Reported measurements

- AgI (iodargyrite, in the basal plane, 298 K): linear thermal expansion coefficient (experimental) 0.4 10⁻⁶/K
- LiSrGaF6 (Cr-doped, along c, 298 K): linear thermal expansion coefficient (experimental) 0 10⁻⁶/K
- Tm (P63/mmc, hcp, in the basal plane, 297 K): linear thermal expansion coefficient (experimental) 8.8 10⁻⁶/K
- SiC: linear thermal expansion coefficient (experimental) 5.68 10⁻⁶/K
- MgO (293 to 573 K): linear thermal expansion coefficient (experimental) 13.47 10⁻⁶/K
- Pu (polycrystal, β, earlier, less pure samples, on heating): linear thermal expansion coefficient (experimental) 43 10⁻⁶/K
- Cu0.735Ni0.265 (25 wt% Ni): linear thermal expansion coefficient (experimental) 15.5 10⁻⁶/K
- Al2TiO5 (listed at 1000 °C, unclear if mean; very low below 300 °C, along c): linear thermal expansion coefficient (experimental) -2.6 10⁻⁶/K